Experimental results

- Nb5Si3 (P63/mcm, Mn5Si3 type, Nowotny phase): unit cell (experimental) a = 7.505 Å, c = 5.227 Å
- K(NH4)5Zn4Sn5S17 (tetragonal): unit cell (experimental) a = 13.845 Å, c = 10.073 Å
- SrCuScS3 (SrCuLuS3 type): unit cell (experimental) a = 3.832 Å, b = 12.85 Å, c = 9.715 Å
- MnF2 (P42/mnm, rutile, 298 K): unit cell (experimental) a = 4.885 Å
- Li2O(Al2O3)11 (β-alumina): unit cell (experimental) a = 5.596 Å, c = 22.57 Å
- NiPS3 (monoclinic): unit cell (experimental) a = 5.83 Å, b = 10.1 Å, c = 6.63 Å
- Ni2MnGa (martensite, 7-fold modulated orthorhombic): unit cell (experimental) a = 4.215 Å, b = 29.302 Å, c = 5.557 Å
- Ba3SiSe5 (orthorhombic): unit cell (experimental) a = 12.436 Å, b = 9.889 Å, c = 8.956 Å
- NH4Fe(SO4)2(H2O)12 (cubic alum, 298 K): unit cell (experimental) a = 12.318 Å
- NH4H2AsO4 (298 K): unit cell (experimental) c = 7.729 Å
- La (P63/mmc, hcp, 293 K): unit cell (experimental) a = 3.761 Å
- (NH4)4Mo8O26(H2O)4 (triclinic): unit cell (experimental) a = 10.595 Å
- CaZrO3 (perovskite, cubic or pseudocubic perovskite cell): unit cell (experimental) a = 4.02 Å
- LiVPO4F (tavorite): unit cell (experimental) a = 5.173 Å, b = 5.309 Å, c = 7.25 Å
- ZrS2 (P-3m1, CdI2 type): unit cell (experimental) a = 3.662 Å
- Ca5(PO4)3Cl (chlorapatite): unit cell (experimental) a = 9.598 Å, c = 6.776 Å
- SmFeAsO0.78H0.22 (P4/nmm, ZrCuSiAs type): unit cell (experimental) a = 3.91 Å, c = 8.45 Å
- CrVF5 (monoclinic): unit cell (experimental) a = 7.91 Å, b = 7.6 Å, c = 7.63 Å
- PH4I (tetragonal): unit cell (experimental) a = 6.34 Å, c = 4.62 Å
- K2PdCl6 (Fm-3m, K2PtCl6 type): unit cell (experimental) a = 9.637 Å
- (Nb0.998Ti0.002)3Sn (Pm-3n, A15, 0.2 at.% Ti): unit cell (experimental) a = 5.291 Å
- SrFCl (P4/nmm, PbFCl type): unit cell (experimental) c = 6.966 Å
- MnVO3 (triclinic ilmenite, phase I): unit cell (experimental) a = 5.072 Å, b = 5.55 Å, c = 5.023 Å
- Al4C3 (R-3m, rhombohedral): unit cell (experimental) a = 3.325 Å, c = 24.94 Å